According to lab measurements, Ca5(PO4)3F (P63/m, apatite) has a Knoop hardness of 430 kgf/mm².
In the laboratory, AgCl (Fm-3m) shows a Knoop hardness of 9.5 kgf/mm².